Laboratory data

compound	unit cell (experimental)
TiS2 (octahedral)	a = 3.405 Å, c = 5.69 Å
Sr6Y1.07Al0.93(BO3)6 (powder, hexagonal axes, NH4OH synthesis)	a = 12.179 Å, c = 9.096 Å
PrAu0.95Ga3.05 (I4/mmm, Al4Ba type)	a = 4.314 Å, c = 10.68 Å
Mg10Si3O14(OH)4 (superhydrous phase B, 300 K)	c = 8.733 Å